PtBi2 (Pa-3, h1, pyrite type, for Bi-Bi, 298 K) by measurement -> bond length 3 Å
Fe2SiO4 (Fd-3m, γ (spinel), average metal-oxygen distance, for Fe-O) by measurement -> bond length 2.136 Å
LaRu4B4 (P42/n, NdCo4B4 type, shortest metal-metal distance, for Ru-Ru) by measurement -> bond length 2.7 Å
AlN (P63mc, wurtzite, single bond along c, for Al-N, along c) by measurement -> bond length 1.917 Å
ZnS (tetrahedral structure, zinc blende or wurtzite, for Zn-S) by measurement -> bond length 2.345 Å
CeFeSi (P4/nmm, PbFCl type, for Ce-Si) by measurement -> bond length 3.053 Å
Mg2SiO4 (Fd-3m, spinel, average, for Si-O) by measurement -> bond length 1.66 Å
RbI (for Rb-I) by measurement -> bond length 3.66 Å
Al2SiO5 (Pnma, sillimanite, mean over SiO4 tetrahedron, for Si-O) by measurement -> bond length 1.626 Å
MnO2 (P42/mnm, pyrolusite, mean over the six bonds of the octahedral site, for Mn-O) by measurement -> bond length 1.887 Å
NH4H2PO4 (for P-O, 298 K) by measurement -> bond length 1.537 Å
Th(NO3)4(H2O)5 (water-nitrate bond with O...O 2.90 A, for O-H) by measurement -> bond length 0.95 Å
Si (wurtzite, average over the four bonds, for Si-Si) by measurement -> bond length 2.34 Å
CuLaO2 (for Cu-O) by measurement -> bond length 1.85 Å
Cs2NaInF6 (Fm-3m, K2NaCrF6 type, for Na-F) by measurement -> bond length 2.413 Å
CsBi4Te6 (for Bi-Bi) by measurement -> bond length 3.238 Å
Sr8Ag5Si9 (C222, distorted AlB2 type, for Si-Si) by measurement -> bond length 2.33 Å
AuSe (C2/m, α, square-planar Au(III) site, approximate, for Au-Se) by measurement -> bond length 2.5 Å
Gd (Im-3m, β (bcc, A2), high-temperature phase, above 1533 K, for Gd-Gd) by measurement -> bond length 3.507 Å
Cu (fcc, for Cu-Cu, 293 K) by measurement -> bond length 2.556 Å
Hg2Mn2SF6 (Fd-3m, powder, pyrochlore, for Hg-F) by measurement -> bond length 2.776 Å
I2 (for I-I) by measurement -> bond length 2.715 Å
SnF2 (γ, for Sn-F) by measurement -> bond length 2.13 Å
BaCeO3 (perovskite, for Ba-O) by measurement -> bond length 3.09 Å
La2CuO4 (for Cu-O, in the basal plane) by measurement -> bond length 1.9 Å
Al (fcc, for Al-Al, 298 K) by measurement -> bond length 2.9 Å
Cu15Si4 (I-43d, D8_6 type, for Si-Cu) by measurement -> bond length 2.38 Å
CuF2 (monoclinic distorted rutile, four short bonds of octahedron, for Cu-F) by measurement -> bond length 1.93 Å
BaCl2 (Pnma, PbCl2 type, mean over 9-coordinate shell, for Ba-Cl) by measurement -> bond length 3.24 Å
AlSb (F-43m, zincblende, from lattice constant, for Al-Sb, 291 K) by measurement -> bond length 2.655 Å
AuI (powder, tetragonal, for Au-I) by measurement -> bond length 2.62 Å
Pu (Im-3m, ε, for Pu-Pu, 773 K) by measurement -> bond length 3.15 Å